Values from experiment

Cu6As (P63/mmc, at 540 nm, algodonite) | experimental | reflectance 63 %
Au (film, at 10000 nm, fresh vacuum-evaporated surface) | experimental | reflectance 98 %
Ag3SbS3 (at 600 nm, pyrargyrite, mean over grains, unpolarised light) | experimental | reflectance 27 %
Fe2O3 (R-3c, at 650 nm, hematite, along c) | experimental | reflectance 23 %
Zn (at 589 nm, computed from measured optical constants) | experimental | reflectance 74 %
Ni (Fm-3m, at 300 nm, fcc) | experimental | reflectance 41 %
Sn (film, at 500 nm, polished electroplated coating) | experimental | reflectance 54 %
PtSb0.73Bi0.27 (at 400 nm, stumpflite, R2, polished section) | experimental | reflectance 47 %
Fe (at 2000 nm) | experimental | reflectance 78 %
Rh (at 2500 nm, specular, Coblentz and Stair data) | experimental | reflectance 91 %
Ag2FeSnS4 (I-42m, at 400 nm, hocartite, R1 polarisation; natural, some Zn on Fe site) | experimental | reflectance 27 %
HgS (at 640 nm, cinnabar, R1, lower of two polarisations) | experimental | reflectance 27 %
Li (at 413 nm, 300 K) | experimental | reflectance 79 %
NiS (R3m, at 546 nm, millerite, along c) | experimental | reflectance 54 %
PbBi2S4 (Pnma, at 400 nm, galenobismutite, R2, polished section) | experimental | reflectance 51 %
Ir (at 625 nm, native iridium, cubic, natural mineral, mean, may contain Os, Ru, Pt) | experimental | reflectance 72 %